Experimental results

As measured, InP ((110) face, n-type, clean UHV-cleaved surface, with Ag) is found to have a Schottky barrier for electrons of 0.54 eV.
Si (n-type Si, type A interface, with NiSi2) was studied experimentally, and its Schottky barrier for electrons equals 0.65 eV.
As measured, GaAs ((110) face, n-type, metal deposited as atoms at 60 K, Fermi level below CBM, with Co, 60 K) is found to have a Schottky barrier for electrons of 0.67 eV.
As measured, Si ((100) face, n-type Si, polycrystalline randomly oriented Ir, with Ir) is found to have a Schottky barrier for electrons of 0.91 eV.
As measured, SiC (4H, with Ti) is found to have a Schottky barrier for electrons of 0.99 eV.
GaAs (n-type, after 900 C 10 s anneal, with ZrN) was studied experimentally, and its Schottky barrier for electrons equals 0.92 eV.
As measured, Si ((111) face, (7x7) interface, laterally homogeneous, with Al) is found to have a Schottky barrier for electrons of 0.69 eV.
As measured, Hg0.3Cd0.7Te ((111) face, I:KI:HBr etched surface, with Cu) is found to have a Schottky barrier for electrons of 0.74 eV.